Reported measurements

Researchers measured MgO (Fm-3m, periclase, visible light) and found that its refractive index is 1.74.

Researchers measured CaNd2(UO2)(CO3)4(OH)2(H2O)6 (at 589 nm, shabaite-(Nd), middle principal value) and found that its refractive index is 1.59.

When Cu (at 650 nm, 298 K) is measured, the refractive index is 0.13.

Researchers measured CdO (at 671 nm, monteponite) and found that its refractive index is 2.49.

Researchers measured C (Fd-3m, at 486 nm, diamond, relative to air, 293 K) and found that its refractive index is 2.435.

Researchers measured Sb2S3 (at 589 nm, stibnite, orange light, near D line, along b) and found that its refractive index is 3.41.

When Y2Pt3(CN)12(H2O)21 (at 589 nm, least principal value) is measured, the refractive index is 1.591.

Researchers measured CuBr (cubic) and found that its refractive index is 2.12.

Researchers measured Pb (film, at 700 nm, 293 K) and found that its refractive index is 1.68.

Researchers measured Be3Al2Si6O18 (at 589 nm, beryl, least principal value) and found that its refractive index is 1.57.

When Y3Al5O12 (at 1030 nm, Yb-doped) is measured, the refractive index is 1.82.

Researchers measured CaSO4(H2O)2 (C2/c, at 589 nm, gypsum, middle principal value) and found that its refractive index is 1.523.

When Na2SiO3(H2O)9 (at 589 nm, orthorhombic, least principal value) is measured, the refractive index is 1.451.

When Si2N2O (Cmc21, at 589 nm, sinoite, middle principal value) is measured, the refractive index is 1.855.

When MnBO3H (at 589 nm, sussexite, least principal value) is measured, the refractive index is 1.67.

When ZrO2 (film, deposited at 0.0026 Pa on 30 C substrate) is measured, the refractive index is 1.9.

Researchers measured Pt(NH3)3(NO2)2 (least principal value) and found that its refractive index is 1.636.

When Ca3Fe2(SiO4)3 (at 589 nm, garnet (andradite)) is measured, the refractive index is 1.88.

When Sc2SiO5 (C2/c, monoclinic C2/c, least principal value) is measured, the refractive index is 1.82.

Researchers measured Ge (at 10000 nm, mean of ten samples, 293 K) and found that its refractive index is 4.0032.

When SiO2 (amorphous, film, at 632.8 nm, thermal oxide, bulk value reached above about 30 nm thickness) is measured, the refractive index is 1.465.

When GaAs (at 400 nm, pseudo-optical function, no overlayer correction) is measured, the refractive index is 4.373.

Researchers measured FeAsO4(H2O)2 (at 589 nm, scorodite, least principal value) and found that its refractive index is 1.765.

When TiO2 (P42/mnm, at 300000 nm, rutile, in the basal plane) is measured, the refractive index is 9.1.